## Au (metal-H bond energy, relative to free H atom, for H, 298 K)
Experimental results
heat of adsorption: 240 kJ/mol

## Al2O3 (physisorption, low coverage, for Kr)
Experimental results
heat of adsorption: 14 kJ/mol